compound	unit cell (measured)
Li0.9Mo6O17	a = 9.487 Å, b = 5.519 Å, c = 12.748 Å